Reported measurements

In the laboratory, TlBa2CaCu2O7 (Tl-1212, optimally doped, nominal oxygen content) shows a superconducting temperature of 103 K.
According to lab measurements, CePt3Si (P4mm, tetragonal P4mm, sample dependent, possibly 0.5 K) has a superconducting temperature of 0.75 K.
In the laboratory, UBe13 (zero field) shows a superconducting temperature of 0.92 K.
According to lab measurements, TiO1.24 (NaCl type, nominal composition, annealed at 60 kbar and 1300 C) has a superconducting temperature of 2 K.
In the laboratory, LaAg (Pm-3m, CsCl type) shows a superconducting temperature of 1.077 K.
According to lab measurements, Hg3Li (hexagonal) has a superconducting temperature of 1.7 K.
In the laboratory, SrPd2Ge2 (I4/mmm, polycrystal, ThCr2Si2 type, onset) shows a superconducting temperature of 3.12 K.
In the laboratory, FeSe0.5Te0.5 (bulk value, stated for x = 0.3-0.5 crystals) shows a superconducting temperature of 15 K.
In the laboratory, ErRh4B4 shows a superconducting temperature of 8.9 K.
According to lab measurements, KHgC4 (stage-1 graphite intercalation compound) has a superconducting temperature of 1.53 K.
According to lab measurements, Rb2CsC60 (Fm-3m, fcc) has a superconducting temperature of 32.5 K.
In the laboratory, Ga (amorphous, film, quench-condensed) shows a superconducting temperature of 8.5 K.
According to lab measurements, Ta0.18Nb0.18Hf0.88Zr0.88Ti0.88 (Im-3m, film, bcc) has a superconducting temperature of 2.8 K.
According to lab measurements, Cs0.30WO3 (hexagonal) has a superconducting temperature of 4.8 K.
In the laboratory, Pr0.1Eu0.9Ba2Cu3O7 (orthorhombic, oxygen content 7-x) shows a superconducting temperature of 82 K.
In the laboratory, Bi2Sr2CaCu2O8 (film, Bi-2212, ultrathin film, 3 half-unit-cells thick, on Bi-2201 buffer) shows a superconducting temperature of 60 K.